Reported measurements

Q: What density has been measured for Zr55Cu30Al10Ni5 (amorphous, as-solidified mold-cast rod)?
A: 6.82 g/cm³.

Q: What density has been measured for Ni18Bi3AsS16 (I4/mmm, arsenohauchecornite)?
A: 6.52 g/cm³.

Q: What density has been measured for RhSb2 (bracketed value, consistent with X-ray cell)?
A: 8.89 g/cm³.

Q: What density has been measured for H2O (ice, typical value)?
A: 0.92 g/cm³.

Q: What density has been measured for CaHPO4(H2O)2 (monoclinic)?
A: 2.306 g/cm³.

Q: What density has been measured for Pt0.678Rh0.322 (polycrystal, nominal 20 wt% Rh, 298 K)?
A: 18.8 g/cm³.

Task: give the experimental result for Ca8Mg2FeAl9Si12O42(OH)14 (C2/m, pumpellyite).
Answer: density 3.226 g/cm³

Q: What density has been measured for Mg1.6Fe0.4SiO4 (Pnma, olivine)?
A: 3.43 g/cm³.

Q: What density has been measured for In(OH)3 (dzhalindite)?
A: 4.37 g/cm³.

Task: give the experimental result for Pt (Fm-3m, fcc, 293 K).
Answer: density 21.37 g/cm³

Task: give the experimental result for Ge (cubic, specific gravity 20/20 °C, 293 K).
Answer: density 5.35 g/cm³

Q: What density has been measured for AgCuS (Cmcm, stromeyerite, calculated from X-ray cell)?
A: 6.26 g/cm³.

Q: What density has been measured for ScC?
A: 3.59 g/cm³.

Q: What density has been measured for Cd (calculated from X-ray cell)?
A: 8.64 g/cm³.

Task: give the experimental result for FeAl2(PO4)2(OH)2(H2O)6 (P-1, vauxite, measured specific gravity).
Answer: density 2.39 g/cm³

Q: What density has been measured for Ag3Pb4As4Sb7Mn2S24 (oyonite, calculated from X-ray cell)?
A: 5.275 g/cm³.

Q: What density has been measured for TbB4?
A: 6.576 g/cm³.

Task: give the experimental result for Sb (approximate mean of several sources).
Answer: density 6.76 g/cm³

Task: give the experimental result for Am (β, fcc, 293 K).
Answer: density 13.65 g/cm³

Task: give the experimental result for Re2O7(H2O)2 (P21/m, X-ray density).
Answer: density 4.74 g/cm³

Q: What density has been measured for RbCl (Fm-3m, NaCl structure)?
A: 2.818 g/cm³.

Q: What density has been measured for BeB6?
A: 2.33 g/cm³.

Task: give the experimental result for Mg(OH)2.
Answer: density 2.39 g/cm³

Task: give the experimental result for VN (Fm-3m, powder, NaCl type, 302 K).
Answer: density 6.101 g/cm³

Task: give the experimental result for As (yellow (γ), approximate value).
Answer: density 2 g/cm³

Q: What density has been measured for Zr2S3 (cubic, theoretical density)?
A: 4.29 g/cm³.

Task: give the experimental result for TaC (directly measured density).
Answer: density 14.48 g/cm³

Task: give the experimental result for Pu2O3 (hexagonal La2O3 type).
Answer: density 11.47 g/cm³

Q: What density has been measured for CrO2 (P42/mnm, rutile)?
A: 4.8 g/cm³.

Q: What density has been measured for PtAs2 (Pa-3, sperrylite, from X-ray cell)?
A: 10.78 g/cm³.

Q: What density has been measured for Ag3SCN(NO3)2 (P-1, X-ray density)?
A: 4.4 g/cm³.

Q: What density has been measured for FeS2 (Pnnm, marcasite, mineral specific gravity)?
A: 4.9 g/cm³.